Experimental results

| formula | electron–phonon coupling constant, experimental |
|---|---|
| LiTi2O4 (Fd-3m, spinel, from ratio of specific-heat to susceptibility density of states) | 0.34 |
| Ba(Fe0.92Co0.08)2As2 | 0.12 |
| V3Ga (film, from relaxation rate using literature mean-square phonon frequency, 298 K) | 0.83 |
| Re (McMillan) | 0.46 |
| Pb0.7Bi0.3 (tunnelling) | 2.01 |
| Au | 0.13 |
| Sn (McMillan) | 0.6 |
| Nb0.118Mo0.313Ru0.398Rh0.071Pd0.100 (hcp) | 0.63 |
| Os (empirical, from tunnelling, Tc and specific heat) | 0.39 |
| Tc (from Tc with mu* = 0.13, McMillan) | 0.78 |
| V3Ga0.7Sn0.3 (A15) | 0.63 |
| Nb0.3Mo0.7 (bcc, from Tc and Debye temperature, mu* = 0.13 assumed, McMillan) | 0.29 |
| Tc (empirical, from tunnelling, Tc and specific heat) | 0.78 |
| La0.82Al0.18 (amorphous, mu* = 0.13, Debye temperature estimated by scaling, McMillan) | 0.85 |
| Pt (empirical, from tunnelling, Tc and specific heat) | 0.6 |
| La (dhcp, phonon structure scaled by an ad hoc amplifying factor, tunnelling, 0.9 K) | 0.77 |